Reported measurements

formula, source, pressure derivative of the bulk modulus
"Fe (P63/mmc, hcp, extrapolated to zero pressure from high-pressure data, 298 K)", measured, 5
LiI, measured, 4.3
"(Mg0.92Fe0.072)2SiO4 (olivine, adiabatic modulus, Hill average, 298 K)", measured, 5.13
GaP (adiabatic), measured, 4.76
"CsI (Pm-3m, B2 (CsCl type), isothermal, 298 K)", measured, 5.93
BN (4-coordinate), measured, 4.5
"KI (Fm-3m, NaCl structure, isothermal, dB_T/dP, 298 K)", measured, 5.56
"BaF2 (isothermal pressure derivative of adiabatic modulus, 298 K)", measured, 5.05
P (3-coordinate), measured, 4.5
SrTiO3 (cubic perovskite), measured, 5.81
Na (0 K), measured, 3.74
"SiO2 (amorphous, fused silica, 298 K)", measured, -5.3
"MgAl2O4 (spinel, isothermal)", measured, 4.89
CsBr (isothermal), measured, 5.3
"Mg1.82Fe0.18SiO4 (Pnma, olivine, adiabatic modulus)", measured, 4.6
"PbO2 (Fm-3m, CaF2 type)", measured, 3.8
"Pt (isothermal, from equation-of-state fit, 300 K)", measured, 4.95
RbH (6-coordinated), measured, 3.9
"K2NiF4 (powder, 298 K)", measured, 5.7
"Be2SiO4 (R-3, phenakite, uncertainty ±4, 298 K)", measured, 2
MgO (298 K), measured, 4.08
BN (3-coordinate), measured, 5.6
Cu (298 K), measured, 5.33
"AlSb (F-43m, zincblende)", measured, 4.2